By experiment, one obtains for P (monolayer, black phosphorus, direct) a band gap of 2.0 eV.

Measurements on AlSb (zincblende, indirect, 300 K) yield a band gap of 1.61 eV.

By experiment, one obtains for BiOI a band gap of 1.86 eV.

By experiment, one obtains for ZnO (film, direct, critical point energy E0 (A), epitaxial film, spectroscopic ellipsometry) a band gap of 3.37 eV.

Measurements on Li2PbGeS4 (tetragonal) yield a band gap of 2.41 eV.

By experiment, one obtains for HgCl2 a band gap of 4.4 eV.

Measurements on NiO (Fm-3m, rocksalt) yield a band gap of 4.2 eV.

Measurements on Ga0.6In0.4Sb (polycrystal, electrical and optical, 300 K) yield a band gap of 0.4 eV.

By experiment, one obtains for TiS2 a band gap of 0.17 eV.

By experiment, one obtains for CuInGeSe4 a band gap of 1.26 eV.

Measurements on Cu3AsSe4 (thermal gap, transport) yield a band gap of 0.76 eV.

By experiment, one obtains for Cs2TiBr6 (indirect) a band gap of 1.78 eV.